As measured, BaSnF6 (R-3, KOsF6 type, for Sn-F) is found to have a bond length of 1.9 Å.
As measured, CeCl3(H2O)7 (shortest of four bridging Ce-Cl distances, acentric refinement, for Ce-Cl) is found to have a bond length of 2.9 Å.
As measured, YH2 (for Y-H) is found to have a bond length of 2.2 Å.
As measured, B2O3 (amorphous, for B-O) is found to have a bond length of 1.4 Å.
As measured, Nd (for Nd-Nd) is found to have a bond length of 3.6 Å.
RuO2 (P42/mnm, rutile, for Ru-O) was studied experimentally, and its bond length equals 2 Å.
As measured, ScF3 (for Sc-F) is found to have a bond length of 2 Å.
As measured, ThOS (P4/nmm, PbFCl type, for Th-S) is found to have a bond length of 3 Å.
As measured, Mn(H2O)6ZnBr4 (Pbam, shortest Mn-O distance, for Mn-O) is found to have a bond length of 2.2 Å.
As measured, YBa2Cu3O6.40 (P4/mmm, powder, tetragonal, Ba-O4 bond, for Ba-O, 296 K) is found to have a bond length of 2.8 Å.
Cs2CrCl5(H2O)4 (C2/m, for Cr-O) was studied experimentally, and its bond length equals 1.9 Å.
As measured, (NH4)2SO4 (paraelectric, N(1)-H(1), for N-H, 298 K) is found to have a bond length of 0.99 Å.
Ag2O (cubic, for Ag-O) was studied experimentally, and its bond length equals 2 Å.
As measured, Hg2I2 (I4/mmm, for Hg-Hg) is found to have a bond length of 2.7 Å.
As measured, KBr (Fm-3m, rocksalt, for K-Br, 293 K) is found to have a bond length of 3.3 Å.
As measured, Ca2ZnN2 (I4/mmm, powder, shortest Ca-N, for Ca-N) is found to have a bond length of 2.4 Å.
As measured, Ag3NSeO3 (for Se-N) is found to have a bond length of 1.7 Å.
As measured, KAl2Br7 (bridging bond in M2X7 anion, for Al-Br) is found to have a bond length of 2.4 Å.
As measured, Fe (Im-3m, δ (bcc), for Fe-Fe) is found to have a bond length of 2.5 Å.
KCo(Au(CN)2)3 (P312, for Au-C) was studied experimentally, and its bond length equals 2 Å.
As measured, ThSe2 (Pnma, powder, PbCl2 type, shortest of nine Th-Se distances, for Th-Se) is found to have a bond length of 2.9 Å.
As measured, Mg1.8Fe0.2SiO4 (Pnma, olivine, mean over M1 and M2 octahedra, for (Mg,Fe)-O, 297 K) is found to have a bond length of 2.1 Å.
As measured, Al2Si2O5(OH)4 (Cc, nacrite, mean over octahedral site Al(1), for Al-O) is found to have a bond length of 1.9 Å.
Bi2Mo3O12 (powder, ordered defect scheelite, Mo(2)-O(8) bond, longest of five, for Mo-O) was studied experimentally, and its bond length equals 2.2 Å.